Reported measurements

MgAl2O4 (Fd-3m, at 5000 nm, spinel) | measured | refractive index 1.6
K2Mg(SO4)2(H2O)6 (at 671 nm, middle principal value) | measured | refractive index 1.5
MnO(OH) (at 589 nm, manganite, least principal value) | measured | refractive index 2.2
LiLaSiO4 (at 589 nm, least principal value) | measured | refractive index 1.8
Zn2SiO4 (R-3, at 589 nm, willemite, least principal value) | measured | refractive index 1.7
Sb2O3 (Fd-3m, senarmontite, red light) | measured | refractive index 2.1
Co(NO3)2(H2O)6 (at 589 nm, monoclinic) | measured | refractive index 1.5
BaS (at 590 nm) | measured | refractive index 2.2
CaSiO3 (at 589 nm, wollastonite, least principal value) | measured | refractive index 1.6
Gd2O3 (film, at 1600 nm) | measured | refractive index 1.9
SiC (at 400 nm) | measured | refractive index 2.7
Si (at 12000 nm) | measured | refractive index 3.4